Values from experiment

[experimental] Al2O3 (for Fe, 1173 to 1473 K): diffusion prefactor D0 = 1.13 cm²/s